Values from experiment

formula & method & electron mobility [cm²/(V s)] \\
\hline
ZnO (8e+13 carriers per cm³, hydrothermally grown, undoped, wafer average) & experiment & 200 \\
GaP (1e+15 carriers per cm³, undoped n-type, SSD-grown, approximate value, 298 K) & experiment & 70 \\
Mg2Si0.4Sn0.6 (polycrystal, 1.7e+20 carriers per cm³, n-type, Sb-doped, Mg excess, 298 K) & experiment & 56 \\
Ge (amorphous, film, 1e+18 carriers per cm³, n-type Hall sign, Hall, 298 K) & experiment & 0.01 \\
Ga0.48Al0.52Sb (polycrystal, n-type, Te-doped, apparent mobility, Hall, 300 K) & experiment & 30 \\
Si (Fd-3m, diamond, typical value, 300 K) & experiment & 1500 \\
Mg2Si0.4Sn0.6 (polycrystal, 1.6e+20 carriers per cm³, n-type, Sb-doped x=0.0075, Mg 2.2, 298 K) & experiment & 51 \\
Hg3S2I2 & experiment & 10 \\
InAs (lightly doped, 298 K) & experiment & 30000 \\
Ge (highest value obtained, drift, 300 K) & experiment & 3900 \\
TiO2 (I41/amd, anatase) & experiment & 10 \\
SnO2 (film, 3.6e+19 carriers per cm³, sputtered at 300 C substrate, Hall) & experiment & 16.8 \\
In2O3 (film, 4.3e+20 carriers per cm³, Ti-doped, sputtered on glass at 300 C) & experiment & 80.6 \\
GaN (film, 9.5e+16 carriers per cm³, undoped, buffer layer grown at TMGa flow 30 umol/min, Hall, 298 K) & experiment & 370 \\
GaAs (film, 1.5e+15 carriers per cm³, n-type epitaxial layer, 3 kG, Hall, 300 K) & experiment & 6600 \\
ZnO (P63mc, film, 8.4e+16 carriers per cm³, wurtzite, undoped n-type, polycrystalline MOCVD film, Hall) & experiment & 6.3 \\
CdS (film, n-type, co-sputtered, Hall) & experiment & 2.17 \\
GaAs (undoped, low-resistivity tail part of melt-grown crystal, Hall, 300 K) & experiment & 7000 \\
Zn0.965Ge0.035O (film, 4.8e+20 carriers per cm³, n-type, sputtered, dopant level of highest conductivity, Hall, 298 K) & experiment & 15 \\
Ga2O3 (7.8e+17 carriers per cm³, β, optical mobility from plasma broadening, taking m*=0.28; n-type, Sn-doped, along a) & experiment & 41 \\
SiC (P63mc, 1e+16 carriers per cm³, 4H, donor density 1e16 cm-3, in the basal plane) & experiment & 800 \\
GaAs (1e+17 carriers per cm³, typical, bulk n-type, low compensation, carriers is doping density, Hall, 77 K) & experiment & 8000 \\
Mg2Si (300 K) & experiment & 550 \\
GaAs (6.1e+15 carriers per cm³, n-type, undoped, Bridgman-grown, Hall, 77 K) & experiment & 10700 \\